Measured properties

- Nd4InSbSe9 (tetragonal): band gap (measured) 1.57 eV
- GaSb (0 K): band gap (measured) 0.79 eV